Experiments find that MnAs (P63/mmc, NiAs type) has a unit cell of a = 3.725 Å, c = 5.713 Å. Experiment gives HFeO2 (goethite) a unit cell of a = 4.64 Å, b = 10 Å, c = 3.03 Å. Experiments find that FeNa5S4 (Na5GaO4 type) has a unit cell of a = 11.947 Å, b = 7.091 Å, c = 21.54 Å. Experiments find that Y2.90Fe4.70Si0.40O12 (Ia-3d, garnet) has a unit cell of a = 12.34 Å. Experiments find that La0.7Ca0.3MnO3 (pseudocubic cell, unstrained value) has a unit cell of a = 3.865 Å. Experiment gives Ba3Cu0.4Zn1.2Mn0.4Fe24O41 (P63/mmc, ceramic, Z-type hexaferrite, 298 K) a unit cell of a = 5.88 Å, c = 52.29 Å. Experiments find that CsHg(NO2)3 (cubic perovskite) has a unit cell of a = 5.475 Å. Experiments find that PbTe (Fm-3m, halite, 298 K) has a unit cell of a = 6.454 Å. Experiment gives TaS2 (hexagonal, six-layer) a unit cell of a = 3.33 Å, c = 35.85 Å. Experiments find that FeS2 (Pa-3, pyrite, natural crystal, trace As) has a unit cell of a = 5.423 Å. Experiments find that HoFeO3 has a unit cell of a = 5.278 Å, b = 5.591 Å, c = 7.602 Å. Experiment gives K2CrO4 (α, orthorhombic, 298 K) a unit cell of a = 7.663 Å, b = 10.391 Å, c = 5.919 Å. Experiment gives Sr5(OH)(PO4)3 (P63/m, H5_7 type) a unit cell of a = 9.76 Å, c = 7.21 Å. Experiments find that Eu3SiO5 (Sr3SiO5 type) has a unit cell of c = 10.76 Å. Experiment gives EuO (Fm-3m) a unit cell of a = 5.141 Å. Experiment gives Ne (Fm-3m, fcc, 4.2 K) a unit cell of a = 4.462 Å. Experiments find that BaNH (Fm-3m, powder, NaCl type, deuterated, BaND, 294 K) has a unit cell of a = 5.861 Å. Experiment gives EuFI (P4/nmm, PbFCl type) a unit cell of a = 4.249 Å, c = 8.732 Å. Experiments find that LaInAu (P-62m, powder, Fe2P type) has a unit cell of a = 7.727 Å, c = 4.315 Å. Experiment gives Na1.89Ag0.11BP2O7(OH) (orthorhombic) a unit cell of a = 6.84 Å, b = 20.865 Å, c = 13.189 Å. Experiment gives Ca (Fm-3m, cubic, phase identified in plasma-sprayed ZrO2-CaO coating) a unit cell of a = 5.588 Å. Experiments find that Pt2Si (α, ZrH2 type, at 34 at.% Si) has a unit cell of a = 3.933 Å, c = 5.91 Å. Experiment gives Nd0.09Y0.91Al3(BO3)4 (R32, powder, ground bulk crystal, Nd content about 9 at.% inferred, 298 K) a unit cell of a = 9.298 Å, c = 7.241 Å. Experiments find that CuCl (γ, cubic, 298 K) has a unit cell of a = 5.406 Å. Experiments find that Co1.8Mn1.2O4 (spinel, solid solution at the cubic-tetragonal composition boundary, 298 K) has a unit cell of a = 8.32 Å. Experiment gives XeF4 (monoclinic) a unit cell of a = 5.05 Å, b = 5.922 Å, c = 5.771 Å. Experiment gives KAl2(Si3AlO10)(OH)2 (muscovite, 973 K) a unit cell of a = 5.229 Å, b = 9.076 Å, c = 20.322 Å. Experiment gives FeS (P4/nmm, mackinawite) a unit cell of a = 3.684 Å. Experiment gives La1.85Sr0.15Cu0.975Ni0.025O4 (I4/mmm, tetragonal K2NiF4 type, 298 K) a unit cell of a = 3.775 Å, c = 13.222 Å. Experiments find that Bi2Sr2CaCu2O8 has a unit cell of a = 5.41 Å, c = 30.79 Å. Experiment gives Ag2SeO4 (orthorhombic) a unit cell of a = 6.07 Å, b = 12.82 Å, c = 10.21 Å. Experiments find that Cs2CeF6 (hexagonal) has a unit cell of a = 7.2 Å, c = 7.6 Å.